- BaFe12O19 (P63/mmc, magnetoplumbite): melting point (experimental) 1390 °C